Experimental results

According to lab measurements, Ti8Cr3Ru18B8 (P4/mbm, 298 K) has a unit cell of a = 17.52 Å, c = 2.96 Å.